Reported measurements

## Mg2Pb (Fm-3m, fluorite (C1), 773 K)
Lab-measured results
resistivity: 350 μΩ cm

## Ni (conductivity, commercial purity, 298 K)
Lab-measured results
resistivity: 6.85 μΩ cm

## C (graphite, approximate value, along c, 298 K)
Lab-measured results
resistivity: 6000 μΩ cm

## Cd2Re2O7 (Fd-3m, pyrochlore, nominal, oxygen content 7-x, 300 K)
Lab-measured results
resistivity: 2000 μΩ cm

## Pu (293 K)
Lab-measured results
resistivity: 146.45 μΩ cm

## FeSi2
Lab-measured results
resistivity: 350 μΩ cm

## Au (273 K)
Lab-measured results
resistivity: 2.06 μΩ cm

## Cr (873 K)
Lab-measured results
resistivity: 40 μΩ cm